Values from experiment

compound	density (experimental) [g/cm³]
Na3Mg(PO4)(CO3) (P21/m, bradleyite)	2.7
Ga2Te3 (defect zincblende, solid at the melting point, 1063 K)	5.3
Mg(OH)2 (P-3m1, brucite)	2.4
Co9S8 (Fm-3m, cobalt pentlandite, natural mineral, some Fe and Ni replacing Co)	5.2
AuAg3Te2	8.8
Pb (solid near melting point, 598 K)	11
Cd (polycrystal, cast specimen)	8.6
Ce (γ)	6.8
Cu (oxygen-free high-conductivity)	8.9
FePO4 (Pnma, heterosite, calculated from X-ray cell)	3.7
SiC (cubic, 298 K)	3.2
XeF2IF5 (I4/m, X-ray density)	4
KH2AsO4	2.9
La (contains 0.05-0.9% Si, 0.006-0.1% Fe)	6.2
NaAlSi3O8 (amorphous, albite-composition glass, specific gravity)	2.4
Cu2BaSnS4 (trigonal, calculated from X-ray cell)	4.6
Pb0.9823Tl0.0177 (77 K)	12
In2O3 (hexagonal)	7.3
SiO2 (Fd-3m, high cristobalite, high-temperature phase)	2.2
Zr(HAsO4)2(H2O) (α)	3.4
Cu2CdSnTe4 (I-42m, stannite, 300 K)	6.1
Pb2B2S5 (tetragonal, directly measured, not X-ray)	5.4
KLi2Al(Si4O10)F2 (polylithionite)	2.8
Ge (diamond structure, 293 K)	5.3